Experimental results

In the laboratory, EuLa2S4 (I-43d, Th3P4 type) shows a unit cell of a = 8.739 Å.
In the laboratory, Mg0.56Zn0.44O (film, cubic, on silicon substrate) shows a unit cell of a = 4.3 Å.
According to lab measurements, Nd7O6(BO3)(PO4)2 (monoclinic) has a unit cell of a = 6.838 Å.
In the laboratory, ZnS (P63mc, 4H) shows a unit cell of a = 3.81 Å, c = 12.45 Å.